Laboratory data

CaSO4 (hexagonal) | measured | heat of fusion 28.03 kJ/mol
CsI | measured | heat of fusion 23.9 kJ/mol
AgBr | measured | heat of fusion 9.163 kJ/mol
LiI | measured | heat of fusion 14.7 kJ/mol